{"formula": "N2H4(HCl)2 (cubic)", "source": "measured", "melting point [°C]": 198}